Reported measurements

formula & method & Vickers hardness [kgf/mm²] \\
\hline
V0.928Ga0.072 (polycrystal, swaged and annealed, 311 ppm C) & experiment & 218 \\
K2SO4 (load 0.02 N, 10 s) & experiment & 113 \\
VC (approximate) & experiment & 2800 \\
WC & experiment & 1620 \\
Zn (hcp, annealed) & experiment & 35 \\
Ti (polycrystal, annealed bulk) & experiment & 97 \\
Cr3C2 & experiment & 1400 \\
Ni78Si10B12 (amorphous, 298 K) & experiment & 860 \\
Cr3C2 (orthorhombic) & experiment & 1350 \\
Ba0.075Sr0.025Yb0.1Co4Sb12 (Im-3, polycrystal, skutterudite, 1 N load, 99.4% dense, 298 K) & experiment & 562 \\
GdB6 & experiment & 2340 \\
Pd (99.9% purity, 293 K) & experiment & 50 \\